Reported measurements

[experimental] Mn2SiO4 (Pnma, olivine): melting point = 1323 °C
[experimental] TiO2 (rutile): melting point = 1830 °C
[experimental] CaAl12O19 (incongruent, to corundum and liquid): melting point = 1830 °C
[experimental] LaC2: melting point = 2356 °C
[experimental] InAs (F-43m, zincblende, under 0.33 atm arsenic vapour): melting point = 943 °C
[experimental] NiBr2: melting point = 963 °C
[experimental] ZrO2: melting point = 2710 °C
[experimental] CaBr2: melting point = 743 °C